According to lab measurements, YbRh2Si2 (I4/mmm, ThCr2Si2 type, Curie-Weiss fit above about 200 K, for Yb) has an effective paramagnetic moment of 4.4 μB.
According to lab measurements, Bi4Ti2.98Mn0.02O12 (layered perovskite, from susceptibility at this temperature; oxygen content nominal, for Mn, 90 K) has an effective paramagnetic moment of 4.8 μB.
In the laboratory, NaMnIO6 (powder, for Mn, 298 K) shows an effective paramagnetic moment of 4.17 μB.
According to lab measurements, YbMn6Ge6 (for Mn) has an effective paramagnetic moment of 2.75 μB.
In the laboratory, EuH1.86 (for Eu) shows an effective paramagnetic moment of 7 μB.
In the laboratory, YbPtSb (F-43m, half-Heusler MgAgAs type, Curie-Weiss fit above 20 K, for Yb) shows an effective paramagnetic moment of 4.46 μB.
According to lab measurements, CoTe2 (for Co, 90 to 723 K) has an effective paramagnetic moment of 2.81 μB.
In the laboratory, V6O11 (above the metal-insulator transition, for V) shows an effective paramagnetic moment of 2.06 μB.
According to lab measurements, CrH (for Cr) has an effective paramagnetic moment of 1.77 μB.
In the laboratory, Ho0.75Pr0.25Al2 (average over both rare-earth atoms) shows an effective paramagnetic moment of 9.31 μB.
In the laboratory, CsMnI3 (Curie-Weiss fit above 195 K, for Mn) shows an effective paramagnetic moment of 6.3 μB.
According to lab measurements, CeZn2 (Imma, KHg2 type, for Ce) has an effective paramagnetic moment of 2.25 μB.
In the laboratory, DyCu2In (Fm-3m, L2_1 (Heusler), for Dy) shows an effective paramagnetic moment of 10.63 μB.
According to lab measurements, FeS (for Fe) has an effective paramagnetic moment of 5.24 μB.
In the laboratory, UGaRu (P-62m, Fe2P type, modified Curie-Weiss fit, theta -455 K, for U) shows an effective paramagnetic moment of 3 μB.
In the laboratory, Bi20Ni6O38 (I23, powder, gamma-Bi2O3 type, for Ni) shows an effective paramagnetic moment of 3.4 μB.
In the laboratory, Sr2ScO3CoP (polycrystal, for Co) shows an effective paramagnetic moment of 1.47 μB.
In the laboratory, Co0.0314Mg0.9686O (powder, rock-salt, high-surface-area powder outgassed at 800 C, temperature-independent term subtracted, for Co, 77 to 373 K) shows an effective paramagnetic moment of 5.14 μB.
According to lab measurements, Co0.1Zn0.9Al2O4 (Fd-3m, spinel, for Co) has an effective paramagnetic moment of 4.06 μB.
In the laboratory, GdNi2 (Fd-3m, C15, for Gd) shows an effective paramagnetic moment of 7.82 μB.
According to lab measurements, Cu4O(SeO3)3 (monoclinic, for Cu) has an effective paramagnetic moment of 1.84 μB.
According to lab measurements, MnRh2O4 (Fd-3m, spinel, for Mn) has an effective paramagnetic moment of 5.81 μB.
According to lab measurements, NdCu2Si2 (for Nd) has an effective paramagnetic moment of 3.7 μB.
According to lab measurements, VCl2 (P-3m1, CdI2 type, for V, 300 K) has an effective paramagnetic moment of 2.41 μB.